Values from experiment

[measured] VS (298 K): formation enthalpy = -45 kcal/mol
[measured] CaB4O7 (amorphous, glass, 298 K): formation enthalpy = -786.2 kcal/mol
[measured] KBH4 (298 K): formation enthalpy = -54.4 kcal/mol
[measured] TeBr4 (298 K): formation enthalpy = -49.8 kcal/mol
[measured] As2O3 (298 K): formation enthalpy = -154.1 kcal/mol
[measured] XeF2 (solid): formation enthalpy = -37 kcal/mol
[measured] NiS (precipitated): formation enthalpy = -21 kcal/mol
[measured] MnO2 (crystalline, 298 K): formation enthalpy = -124.5 kcal/mol
[measured] Er(OH)3 (298 K): formation enthalpy = -340.5 kcal/mol
[measured] SrCl2 (Fm-3m, CaF2 type, 298 K): formation enthalpy = -198.1 kcal/mol
[measured] NaBH4 (I): formation enthalpy = -43.82 kcal/mol
[measured] AsI3 (from solid iodine): formation enthalpy = -12.6 kcal/mol
[measured] LiBeF3 (298 K): formation enthalpy = -394.5 kcal/mol
[measured] Ca3Al2O6(CaSO4)(H2O)12 (298 K): formation enthalpy = -2096.4 kcal/mol
[measured] CsOH (298 K): formation enthalpy = -97.72 kcal/mol
[measured] H2Si2O5 (298 K): formation enthalpy = -499.2 kcal/mol
[measured] Ta2O5 (298 K): formation enthalpy = -488.8 kcal/mol
[measured] Al4C3 (rhombohedral): formation enthalpy = -49.5 kcal/mol
[measured] Bi2S3 (bismuthinite): formation enthalpy = -34.2 kcal/mol
[measured] Zr2Si (298 K): formation enthalpy = -49.8 kcal/mol
[measured] HfN (Fm-3m, B1, 298 K): formation enthalpy = -88.2 kcal/mol
[measured] Sr(NH2)2 (298 K): formation enthalpy = -83.2 kcal/mol
[measured] Sb2O3 (Pccn, valentinite): formation enthalpy = -166.9 kcal/mol
[measured] Al(OH)3: formation enthalpy = -297 kcal/mol